Reported measurements

composition	refractive index (experimental)
CaWO4 (at 589 nm, scheelite, in the basal plane)	1.918
BaSO4 (at 589 nm, barite, middle principal value)	1.637
UO2(TeO3) (Pca21, at 589 nm, schmitterite, middle principal value)	2.05
ZnAl2O4 (at 589 nm, gahnite)	1.782
CeO2	2.4
Mg5(SiO4)2F2 (at 589 nm, chondrodite, least principal value)	1.604
Pb4Cu4Cl8(OH)8(H2O) (I4/mmm, at 589 nm, cumengeite, along c, 298 K)	1.926
InSb (at 400 nm)	3.419
Hg2ClO (C2/c, at 671 nm, terlinguaite, middle principal value)	2.64
NaGaGe3O8 (at 589 nm, greatest principal value)	1.654
NaCl (293 K)	1.5
CdS (hexagonal 6mm, in the basal plane)	2.46
KH2PO4 (at 560 nm, in the basal plane)	1.512
SiO2 (amorphous, at 589.2 nm, vitreous)	1.4584
GaAs (at 870 nm, approximate, at band-gap wavelength)	3.6
ZnAl2O4 (Fd-3m, at 589 nm, gahnite (spinel))	1.79
Na3PO4(H2O)8 (at 589 nm, least principal value)	1.458
LiAlSi4O10 (P2/c, at 589 nm, petalite, greatest principal value)	1.518
Ca7(PO4)2(SiO4)2 (at 589 nm, nagelschmidtite, greatest principal value)	1.68
NaCaAlSi2O7 (at 589 nm, in the basal plane)	1.58
Rb2Ni(SO4)2(H2O)6 (at 671 nm, middle principal value)	1.4933
Nd2O3 (at 589 nm, cubic)	1.92
TiO2 (P42/mnm, at 589 nm, rutile, natural crystal, in the basal plane)	2.616
Si (300 K)	3.45